formula, source, unit cell
Sr2CdGe2OS6 (tetragonal), measured, a = 9.592 Å